Reported measurements

- Hf (commercially pure, 0.2-3% Zr, 273 K): thermal conductivity (lab-measured) 23.3 W/(m K)